Reported measurements

In the laboratory, GaAs ((100) face, n-type, CE surface, with Pt, 300 K) shows a Schottky barrier for electrons of 0.84 eV.
In the laboratory, ZnO (with Pd, 300 K) shows a Schottky barrier for electrons of 0.68 eV.
In the laboratory, GaAs ((110) face, air-exposed surface with interfacial oxide, annealed at 370 C, with Cr) shows a Schottky barrier for electrons of 0.76 eV.
According to lab measurements, In0.53Ga0.47As (metallised at 125 K, with In) has a Schottky barrier for electrons of 0.45 eV.
According to lab measurements, Si (n-type Si, type B interface, with NiSi2) has a Schottky barrier for electrons of 0.79 eV.
According to lab measurements, Ge (n-type, effective barrier, sputtered nitride, with WN0.15) has a Schottky barrier for electrons of 0.39 eV.
According to lab measurements, InP ((110) face, n-type, chemically etched surface, with Fe, 300 K) has a Schottky barrier for electrons of 0.55 eV.
In the laboratory, GaAs (n-type, reactive-ion etched surface, mean of main distribution, with Au, 298 K) shows a Schottky barrier for electrons of 0.81 eV.
According to lab measurements, SiC (n-type, CVD W, with W) has a Schottky barrier for electrons of 0.79 eV.
According to lab measurements, InSb (n-type, with Au, 77 K) has a Schottky barrier for electrons of 0.076 eV.
According to lab measurements, ZnO ((0001) face, chemically cleaned, air-exposed, highest value, with Ag) has a Schottky barrier for electrons of 1.11 eV.
In the laboratory, TiO2 (film, approximate, after annealing in air at 250 C, with Au) shows a Schottky barrier for electrons of 0.9 eV.
According to lab measurements, Si ((100) face, n-type, 2x1 surface, Pb adlayer deposited at room temperature, with Pb, 298 K) has a Schottky barrier for electrons of 0.87 eV.
In the laboratory, Si (n-type Si, sputtered or evaporated contact, zero bias, ideality factor 1.05, with Cr, 298 K) shows a Schottky barrier for electrons of 0.58 eV.
In the laboratory, Si (n-type; average where reported values spread, with Rh, 300 K) shows a Schottky barrier for electrons of 0.72 eV.
According to lab measurements, Si (n-type, with TiN) has a Schottky barrier for electrons of 0.49 eV.
According to lab measurements, GaAs (film, with Au, 298 K) has a Schottky barrier for electrons of 0.92 eV.
According to lab measurements, GaAs ((100) face, n-type, no interlayer, with Mn) has a Schottky barrier for electrons of 0.82 eV.
According to lab measurements, Si ((111) face, clean cleaved surface, with Ni) has a Schottky barrier for electrons of 0.59 eV.
According to lab measurements, GaAs (n-type, Ti-Pt-Au metallization, pretreated surface, with Ti) has a Schottky barrier for electrons of 0.85 eV.
In the laboratory, CdTe (barrier matches bulk deep level energy in this crystal, with Au) shows a Schottky barrier for electrons of 0.67 eV.
According to lab measurements, ZnSe (n-type, with Ag, 300 K) has a Schottky barrier for electrons of 1.22 eV.
In the laboratory, InP (n-type, unoxidized surface, with Au) shows a Schottky barrier for electrons of 0.49 eV.
In the laboratory, Si (n-type, with Cu) shows a Schottky barrier for electrons of 0.77 eV.